Measured properties

Q: What diffusion prefactor D0 has been measured for Ge (low dopant concentration, for P)?
A: 2.5 cm²/s.

Q: What diffusion prefactor D0 has been measured for InSb (average D typical of high concentration, Q 1.2 eV, for Cd)?
A: 0.00013 cm²/s.

Q: What diffusion prefactor D0 has been measured for Ag (vacancy mechanism, for Au)?
A: 0.26 cm²/s.

Task: give the experimental result for Ta (for C, 403 to 2613 K).
Answer: diffusion prefactor D0 0.0067 cm²/s

Task: give the experimental result for Si (substitutional, for Ge).
Answer: diffusion prefactor D0 2500 cm²/s

Q: What diffusion prefactor D0 has been measured for NaCl (saturation diffusion coefficient, for Cd, 548 to 773 K)?
A: 0.0206 cm²/s.

Q: What diffusion prefactor D0 has been measured for Fe0.8185Mn0.1815 (polycrystal, for Mn, 983 to 1573 K)?
A: 0.19 cm²/s.

Q: What diffusion prefactor D0 has been measured for Cd (chemical diffusion, dilute solute, for Hg, 429 to 475 K)?
A: 2.57 cm²/s.

Q: What diffusion prefactor D0 has been measured for Si (amorphous, film, glow-discharge hydrogenated a-Si:H, uncertain by factor 10, for H)?
A: 0.001 cm²/s.

Task: give the experimental result for Cr (Im-3m, bcc, for Cr, 1073 to 2090 K).
Answer: diffusion prefactor D0 1280 cm²/s

Q: What diffusion prefactor D0 has been measured for Pd (for D)?
A: 0.0017 cm²/s.

Task: give the experimental result for GaAs (for Mn, 700 to 1250 K).
Answer: diffusion prefactor D0 0.0085 cm²/s

Task: give the experimental result for Ta (for C, 873 to 1673 K).
Answer: diffusion prefactor D0 0.00278 cm²/s

Q: What diffusion prefactor D0 has been measured for KAl3Si3O10(OH)2 (muscovite, for Ar)?
A: 0.033 cm²/s.

Task: give the experimental result for Na4Al4Si8O24(H2O)11 (gmelinite, molecular water in zeolite pores, for H2O).
Answer: diffusion prefactor D0 0.02 cm²/s

Task: give the experimental result for Cu0.702Ni0.093Zn0.205 (polycrystal, for Zn).
Answer: diffusion prefactor D0 1.41 cm²/s

Task: give the experimental result for U (Im-3m, gamma, for H, 1073 to 1243 K).
Answer: diffusion prefactor D0 0.0015 cm²/s

Task: give the experimental result for Si (for Si, 1128 to 1661 K).
Answer: diffusion prefactor D0 560 cm²/s

Q: What diffusion prefactor D0 has been measured for Cu0.55Zn0.45 (Im-3m, polycrystal, β, A2 bcc, for Zn, 909 to 1143 K)?
A: 0.031 cm²/s.

Q: What diffusion prefactor D0 has been measured for Ti0.811Nb0.189 (intrinsic diffusion coefficient, for Nb)?
A: 0.0022 cm²/s.

Q: What diffusion prefactor D0 has been measured for Au0.49Zn0.51 (β', for Zn, 701 to 923 K)?
A: 0.047 cm²/s.

Q: What diffusion prefactor D0 has been measured for Ti (polycrystal, β, 98.94% pure, for Zr, 1193 to 1773 K)?
A: 0.0047 cm²/s.

Q: What diffusion prefactor D0 has been measured for InAs (F-43m, zinc blende, for S, 873 to 1173 K)?
A: 6.78 cm²/s.

Task: give the experimental result for Mo0.65W0.35 (polycrystal, for Mo, 1773 to 2673 K).
Answer: diffusion prefactor D0 28 cm²/s